Measured properties

composition	heat capacity (measured) [cal/(mol K)]
MnSO4 (294.7 K)	23.83
Ga (300 K)	6.236
BiF3 (298 K)	21.717
Sm (rhombohedral, 298 K)	7.06
KF (298 K)	11.73
Si (crystalline; mean over a temperature interval centred on T, 297 K)	4.84
Y (P63/mmc, hcp, 298 K)	6.5
I2 (orthorhombic)	13.14
PrN (293 K)	11.522
KI (273 to 293 K)	12.32
SiO2 (quartz (low-temperature form), 298 K)	10.62
Ca (average over range, 273 to 303 K)	6
TiO (α, 298 K)	9.55
C (Fd-3m, diamond, 306 K)	1.58
BaCrO4 (298 K)	28.73
AgCl (crystalline; mean over a temperature interval centred on T, 301 K)	12.53